formula, source, melting point [°C]
"CaSiO3 (high-temperature polymorph, not wollastonite)", lab-measured, 1544
Na2CrO4(H2O)10, lab-measured, 19.9